The gap of Ti3Bi is 0 eV, as it is metallic.

The gap of Bi3In5 is 0 eV, as it is metallic.